Experiment gives Al (Fm-3m, fcc, 99.996% purity, 298 K) a thermal conductivity of 235 W/(m K).
Experiments find that Cu2.5Mo6S8 (Chevrel phase, total, 950 K) has a thermal conductivity of 2.5 W/(m K).
Experiment gives ZrC (373 K) a thermal conductivity of 17 W/(m K).
Experiments find that BeO (ceramic, 99% pure, 299 K) has a thermal conductivity of 242 W/(m K).
Experiments find that Cu3AsSe4 (300 K) has a thermal conductivity of 1.9 W/(m K).
Experiment gives AlN (ceramic, 3% porosity, 0.8% oxygen, 600 K) a thermal conductivity of 40 W/(m K).
Experiments find that Zn (commercially pure metal, 293 K) has a thermal conductivity of 120 W/(m K).
Experiment gives SiO2 (amorphous, 293 K) a thermal conductivity of 1.4 W/(m K).